## Fe (for N)
Experimental results
diffusion prefactor D0: 0.003 cm²/s

## MgO (tracer, pO2 1 torr, for O, 1148 to 1423 K)
Experimental results
diffusion prefactor D0: 2.4e-05 cm²/s

## Ag (for Ag)
Experimental results
diffusion prefactor D0: 0.9 cm²/s

## Fe (Fm-3m, fcc (austenite), for C, 1273 K)
Experimental results
diffusion prefactor D0: 0.08 cm²/s

## Fe (polycrystal, for Fe, 1273 to 1573 K)
Experimental results
diffusion prefactor D0: 0.44 cm²/s

## Al2O3 (polycrystal, lattice diffusion, for Ni, 1493 to 1643 K)
Experimental results
diffusion prefactor D0: 12600 cm²/s

## Fe0.77Ni0.23 (for Fe, 1223 to 1473 K)
Experimental results
diffusion prefactor D0: 0.6 cm²/s

## GaAs (neutral-vacancy component, for Se)
Experimental results
diffusion prefactor D0: 3000 cm²/s

## InAs (for Mg, 873 to 1173 K)
Experimental results
diffusion prefactor D0: 1.98e-06 cm²/s

## Na (first of two exponential terms, for Na, 195 to 371 K)
Experimental results
diffusion prefactor D0: 0.0057 cm²/s

## Fe (α, dilute, below 1800 K, for C)
Experimental results
diffusion prefactor D0: 0.02 cm²/s

## Al0.6873Zn0.3127 (polycrystal, for Zn, 585 to 782 K)
Experimental results
diffusion prefactor D0: 0.288 cm²/s

## Nb (above 0 C, dilute H limit, for H)
Experimental results
diffusion prefactor D0: 0.0005 cm²/s

## Nb (Im-3m, bcc, for O)
Experimental results
diffusion prefactor D0: 0.0042 cm²/s

## Al2O3 (chemically polished or ion-milled surface, for O)
Experimental results
diffusion prefactor D0: 562 cm²/s

## Ta (low hydrogen concentration, for H, 253 to 673 K)
Experimental results
diffusion prefactor D0: 0.00044 cm²/s

## Si (intrinsic, singly negative vacancy term, for Si)
Experimental results
diffusion prefactor D0: 16 cm²/s

## Th (Im-3m, β, bcc, for N)
Experimental results
diffusion prefactor D0: 0.0032 cm²/s

## KCl (Ce3+ diffusant, surface source, concentration independent, for Ce, 773 to 973 K)
Experimental results
diffusion prefactor D0: 0.0011 cm²/s

## Ni0.568Co0.432 (for Ni, 1436 to 1683 K)
Experimental results
diffusion prefactor D0: 0.69 cm²/s

## Zn (for Zn, along c, 473 to 688 K)
Experimental results
diffusion prefactor D0: 0.076 cm²/s

## Si (intrinsic Si, singly negative vacancy component, for Sb)
Experimental results
diffusion prefactor D0: 15 cm²/s

## Mo (Im-3m, bcc, for O)
Experimental results
diffusion prefactor D0: 0.03 cm²/s

## Re (for N, 1573 to 2173 K)
Experimental results
diffusion prefactor D0: 0.14 cm²/s

## Ni (for S, 1078 to 1495 K)
Experimental results
diffusion prefactor D0: 1.4 cm²/s

## Ti (polycrystal, β, for V, 1173 to 1818 K)
Experimental results
diffusion prefactor D0: 0.00031 cm²/s

## Al0.42Ni0.58 (polycrystal, for Ni, 1273 to 1623 K)
Experimental results
diffusion prefactor D0: 0.035 cm²/s

## U (β, for U, 973 to 1033 K)
Experimental results
diffusion prefactor D0: 0.0135 cm²/s

## Fe3O4 (for Fe)
Experimental results
diffusion prefactor D0: 10 cm²/s

## W (bcc, for W)
Experimental results
diffusion prefactor D0: 0.04 cm²/s

## Ge (for Au)
Experimental results
diffusion prefactor D0: 12.6 cm²/s

## Bi2Te3 (for Cu, along c)
Experimental results
diffusion prefactor D0: 0.071 cm²/s